Laboratory data

| composition | refractive index, experimental |
|---|---|
| SiC (at 488 nm, 298 K) | 2.7 |
| ZnO (P63mc, wurtzite, 300 K) | 2 |
| (H3O)Fe(SO4)2 (at 589 nm, greatest principal value) | 1.658 |
| LiNbO3 (at 633 nm, polarised along 35° Y) | 2.2 |
| PbAl2(CO3)2(OH)4(H2O) (at 589 nm, dundasite, middle principal value) | 1.716 |
| AgGaSe2 (I-42d, chalcopyrite, mid-infrared) | 2.6 |
| NH4Ga(SO4)2(H2O)12 (at 656 nm, alum, 288 to 294 K) | 1.4658 |
| K2MnF5(H2O) (P21/m, at 620 nm, greatest principal value) | 1.424 |
| CaSiO3 (P21, at 589 nm, parawollastonite, middle principal value) | 1.63 |
| Na2CO3(H2O)10 (at 589 nm, monoclinic, least principal value) | 1.405 |
| Na2MgAlF7 (at 589 nm, weberite, single listed index) | 1.348 |
| Ca2Mg0.2Al1.6Si1.2O7 (at 589 nm, melilite, in the basal plane) | 1.664 |
| InN (P63mc, at 400 nm, wurtzite) | 2.8 |
| Si (at 1300 nm) | 3.5 |
| ZnSe (at 587 nm, 300 K) | 2.627 |
| Se (at 1060 nm, γ, hexagonal, in the basal plane, 296 K) | 2.79 |
| CsI (at 3000 nm) | 1.744 |
| Al2O3 (R-3c, at 589 nm, corundum, greatest principal value) | 1.768 |
| CdSe (in the basal plane) | 2.45 |
| (NH4)6Th(SO4)5(H2O)3 (greatest principal value) | 1.532 |
| MnSiF6(H2O)6 (at 486 nm, along c) | 1.3774 |
| KMg2B11O19(H2O)9 (at 589 nm, kaliborite, least principal value) | 1.5081 |
| Fe2O3 (R-3c, at 719 nm, hematite, in the basal plane) | 2.949 |
| CaF2 (at 1500 nm, Irtran 3 material) | 1.4263 |